Reported measurements

- Cu0.5Pb1.75GeS4 (cubic): band gap (measured) 1.48 eV
- ZnGeP2 (I-42d, chalcopyrite, pseudodirect, 298 K): band gap (measured) 2.05 eV